Measured properties

compound	unit cell (measured)
ScFe0.25Si1.75 (ZrSi2 type)	a = 3.861 Å, b = 14.48 Å, c = 3.762 Å